Measured properties

Experiment gives NaNH2 a formation enthalpy of -28.04 kcal/mol.

Experiment gives LiOH a formation enthalpy of -111 kcal/mol.

Experiments find that PuBr3 (298 K) has a formation enthalpy of -187.8 kcal/mol.

Experiments find that PbS has a formation enthalpy of -22.9 kcal/mol.

Experiments find that SeCl4 (298 K) has a formation enthalpy of -45 kcal/mol.

Experiment gives Co2SiO4 (298 K) a formation enthalpy of -353 kcal/mol.

Experiments find that TiBr2 (CdI2 type, 298 K) has a formation enthalpy of -96.9 kcal/mol.

Experiment gives NH4SCN (298 K) a formation enthalpy of -18.2 kcal/mol.